Values from experiment

Cr (bcc, for Cr, 1073 to 1446 K) by measurement -> activation energy of diffusion 441.9 kJ/mol